[experimental] V (at 476.9 nm): extinction coefficient = 2.92
[experimental] Cu (at 405 nm, bulk): extinction coefficient = 2.289
[experimental] Ni (at 20000 nm): extinction coefficient = 64.4
[experimental] Ge40S60 (amorphous, film, at 632.8 nm, before light exposure): extinction coefficient = 0.001
[experimental] Au (film, at 650 nm, thin film deposited in vacuum): extinction coefficient = 3.374
[experimental] GaAs (at 495.9 nm): extinction coefficient = 0.441
[experimental] Ni (at 589 nm): extinction coefficient = 3.33
[experimental] VSi2 (P6222, at 399.9 nm, C40, in the basal plane): extinction coefficient = 2.613
[experimental] Te (at 488 nm, in the basal plane): extinction coefficient = 3.76
[experimental] Cu (film, at 600 nm, thick annealed film): extinction coefficient = 3.65
[experimental] W (at 632.8 nm): extinction coefficient = 3.1
[experimental] Ge (at 193 nm): extinction coefficient = 2.09
[experimental] InAs (at 28570 nm): extinction coefficient = 0.00546
[experimental] Pt (film, at 580 nm): extinction coefficient = 3.2
[experimental] C (monolayer, at 550 nm, graphene): extinction coefficient = 1
[experimental] Au (at 400 nm): extinction coefficient = 1.785
[experimental] Na (at 580 nm): extinction coefficient = 2.42
[experimental] C (Fd-3m, at 193 nm, diamond, 298 K): extinction coefficient = 0.001
[experimental] Ir3Si5 (film, at 400 nm, polycrystalline film): extinction coefficient = 2.303
[experimental] TaSi2 (P6222, at 1549.8 nm, C40, along c): extinction coefficient = 2.704
[experimental] WS2 (monolayer, at 633 nm): extinction coefficient = 0.3123
[experimental] Rb (film, at 404.7 nm): extinction coefficient = 0.373
[experimental] InP (at 221.4 nm, 740 K): extinction coefficient = 2.3626
[experimental] Cr (at 488 nm): extinction coefficient = 4.42